In the laboratory, N2O5 (solid, 293 K) shows a unit cell of a = 5.45 Å, c = 6.66 Å. According to lab measurements, Ca6Al2(SO4)3(OH)12(H2O)24 (P63, ettringite) has a unit cell of a = 11.26 Å, c = 21.49 Å. According to lab measurements, Pt2Si (hP9) has a unit cell of a = 6.43 Å. In the laboratory, TbCo2B2 (I4/mmm, 298 K) shows a unit cell of c = 9.423 Å. According to lab measurements, FeCu2Al7 (tetragonal) has a unit cell of a = 6.32 Å, c = 14.78 Å. According to lab measurements, Co(NH3)6(BF4)3 (J2_1 or related structure) has a unit cell of a = 11.21 Å. In the laboratory, Mo2B (I4/mcm, CuAl2 type) shows a unit cell of a = 5.547 Å, c = 4.74 Å. According to lab measurements, CrVO3 (corundum, 298 K) has a unit cell of a = 4.986 Å, c = 13.762 Å. In the laboratory, ZrSi (TlI type, high-temperature form, Amma setting) shows a unit cell of a = 3.74 Å, b = 3.74 Å, c = 9.86 Å. According to lab measurements, Li0.5Fe2.5O4 (inverse spinel, 298 K) has a unit cell of a = 8.33 Å. According to lab measurements, Cs2NaGaF6 (R-3m, 12L elpasolite, Cs2NaCrF6 type) has a unit cell of a = 6.22 Å, c = 30.19 Å. According to lab measurements, BN (h-BN, hexagonal) has a unit cell of a = 2.504 Å. According to lab measurements, La2C3 (I-43d, D5c) has a unit cell of a = 8.816 Å. According to lab measurements, Y2Ba4Cu7O14 has a unit cell of a = 3.851 Å, b = 3.869 Å, c = 50.29 Å. In the laboratory, CdMoTeO6 (tetragonal) shows a unit cell of a = 5.279 Å. According to lab measurements, Na3UF7 (I4/mmm) has a unit cell of a = 5.46 Å, c = 10.92 Å. In the laboratory, Mn3Ge (I4/mmm, film, D0_22, sputtered film on SrTiO3 (001)) shows a unit cell of a = 3.85 Å, c = 7.185 Å. According to lab measurements, NH4Cl0.537Br0.463 (powder, solid) has a unit cell of a = 3.962 Å. According to lab measurements, Mo2N (tetragonal) has a unit cell of a = 4.2 Å, c = 8.01 Å. According to lab measurements, CsBr (Pm-3m, CsCl type) has a unit cell of a = 4.3 Å. According to lab measurements, (NO)2XeF8 has a unit cell of a = 8.914 Å, b = 5.945 Å, c = 12.83 Å. According to lab measurements, FePO4 (powder, olivine, electrochemically delithiated, trace residual Li) has a unit cell of a = 9.821 Å, b = 5.791 Å, c = 4.78 Å. According to lab measurements, Cu2(OH)3Cl (botallackite type) has a unit cell of c = 5.73 Å. In the laboratory, La1.85Ba0.15CuO4 (powder, orthorhombic Bmab, Bmab setting of Cmca, 10 K) shows a unit cell of a = 5.343 Å, b = 5.348 Å, c = 13.25 Å.